CoFe2O4 (Fd-3m, spinel, 4piMs, bulk value) | experimental | saturation magnetisation 0.53 T
CrBr3 (R-3) | experimental | saturation magnetisation 0.325 T
Ni0.8051Fe0.1587Mo0.0159Cr0.0203 | experimental | saturation magnetisation 0.75 T
Eu2ErGa0.7Fe4.3O12 (film, garnet, [111] oriented bubble film) | experimental | saturation magnetisation 0.0247 T
Co77Cr12Zr11 (amorphous, 298 K) | experimental | saturation magnetisation 0.54 T
Y2Fe17N3 (spontaneous magnetic polarisation Js, 298 K) | experimental | saturation magnetisation 1.46 T
MnBi (0 K) | experimental | saturation magnetisation 0.905 T
Er3Fe5O12 (garnet, 295 K) | experimental | saturation magnetisation 0.124 T
Gd (0 K) | experimental | saturation magnetisation 2.652 T
Co (film, sputtered) | experimental | saturation magnetisation 1.759 T
MnAs (298 K) | experimental | saturation magnetisation 0.842 T
Fe0.717Al0.283 (16 wt% Al) | experimental | saturation magnetisation 0.8 T